In4S5 is known to have a band gap of 0.9 eV. Consider Al2S3, which has a band gap of 4.1 eV.